Task: give the experimental result for MoF5 (MoF5 type).
Answer: monoclinic angle β 94.4 °

Task: give the experimental result for Ti0.511Ni0.485Dy0.004 (B19' martensite, matrix phase of solution-treated 10 at.% Dy alloy, EDS composition, 298 K).
Answer: monoclinic angle β 98.09 °

Task: give the experimental result for Cd2Mn3O8.
Answer: monoclinic angle β 109.53 °

Q: What monoclinic angle β has been measured for Cs(MoO2)HP2O7?
A: 100.1 °.

Q: What monoclinic angle β has been measured for CaMgSi2O6 (clinopyroxene)?
A: 106.22 °.

Task: give the experimental result for BaCl2(H2O)2 (monoclinic).
Answer: monoclinic angle β 91.1 °

Q: What monoclinic angle β has been measured for Mn0.26Cr0.74I2 (CrI2(I) type, monoclinic)?
A: 113.66 °.

Q: What monoclinic angle β has been measured for Pb2GeS4 (α, monoclinic)?
A: 114.4 °.

Q: What monoclinic angle β has been measured for Rb2Cd2(SO4)3 (II, 123 K)?
A: 90.04 °.

Task: give the experimental result for Rb7Fe4Te8.
Answer: monoclinic angle β 117.5 °

Q: What monoclinic angle β has been measured for CaSb4O4(OH)2(SO4)2(H2O)2 (peretaite)?
A: 96 °.

Task: give the experimental result for Li4P2O7.
Answer: monoclinic angle β 89.97 °

Task: give the experimental result for I5AsF6.
Answer: monoclinic angle β 128.51 °

Task: give the experimental result for LiN2H3BH3 (α, 298 K).
Answer: monoclinic angle β 122.33 °

Q: What monoclinic angle β has been measured for MnSeO3(H2O)2?
A: 103.3 °.

Task: give the experimental result for KSmP4O12 (α).
Answer: monoclinic angle β 91.58 °

Task: give the experimental result for NaGe (mP32).
Answer: monoclinic angle β 119.9 °

Task: give the experimental result for Te(OH)6(K3P3O9)(H2O)2.
Answer: monoclinic angle β 107.2 °

Task: give the experimental result for La0.9Ca0.1Mn0.9Li0.1O3 (ceramic, monoclinic, nominal composition, minute unidentified XRD peaks).
Answer: monoclinic angle β 90.43 °

Task: give the experimental result for KAuBr4(H2O)2.
Answer: monoclinic angle β 94.31 °

Q: What monoclinic angle β has been measured for Nb2O5 (monoclinic)?
A: 115.69 °.

Task: give the experimental result for La4Si2O7N2.
Answer: monoclinic angle β 110.92 °

Task: give the experimental result for BaMn8O16 (hollandite, natural mineral, ideal formula).
Answer: monoclinic angle β 91.03 °

Q: What monoclinic angle β has been measured for Sr(BrO3)2(H2O)?
A: 91.82 °.